Researchers measured CuMgBi (filled zincblende) and found that its unit cell is a = 6.26 Å. Researchers measured TmBa2Cu3O6.65 (orthorhombic, as grown under 1 atm O2) and found that its unit cell is a = 3.81 Å, b = 3.88 Å, c = 11.66 Å.